Laboratory data

Q: What band gap has been measured for C (Fd-3m, film, diamond, CVD diamond)?
A: 5.5 eV.

Q: What band gap has been measured for C (Fd-3m, diamond, minimum gap)?
A: 5.7 eV.

Task: give the experimental result for SiC (4H, indirect).
Answer: band gap 3.2 eV

Q: What band gap has been measured for Pb2As2S5?
A: 1.39 eV.